Experimental results

compound, source, transition pressure [kbar]
"GaP (F-43m, zincblende, to tetragonal GaP-II, I41/amd)", measured, 215
"Sn (resistance transition, 298 K)", measured, 100